Laboratory data

formula, source, bond length [Å]
"In2Te3 (sphalerite type, for In-Te)", measured, 2.6
"Mn2SiO4 (Pnma, olivine type, T-O(2) bond of tetrahedron, for Si-O)", measured, 1.7
"CaCo2P2 (I4/mmm, ThCr2Si2 type, for Co-P)", measured, 2.3
"UAl2Cu (I4/mmm, TiAl3 type, for U-Cu)", measured, 2.7
KHgBr2CN(H2O) (for Hg-C), measured, 2
"UO2(NO3)2(H2O)6 (water H2O(8), first H, for O-H)", measured, 0.98
Cs2CuCl4 (for Cu-Cl), measured, 2.2
"V7S8 (P3221, eliopoulosite, mean of V1 octahedron, natural crystal with minor Ni, Fe, for V-S)", measured, 2.4
"CaCO3 (Pnma, aragonite, mean of 9 neighbours, for Ca-O)", measured, 2.5
"Be(BH4)2 (tetragonal, to terminal BH4 group, for Be-B, 293 K)", measured, 1.9
"Al2SiO5 (Pnnm, andalusite, for Si-O)", measured, 1.6
Yb2O3 (for Yb-O), measured, 2.2
"MnBi (P63/mmc, NiAs type, for Mn-Mn)", measured, 3.1
"LiCr3O8 (Cr(III), octahedral, for Cr-O)", measured, 2
"Mn2P2O7(H2O)2 (P21/c, mean over first distinct MnO6 octahedron, for Mn-O)", measured, 2.2
"MnCaSi2O6 (johannsenite, shortest in octahedron, for Mn-O)", measured, 2.1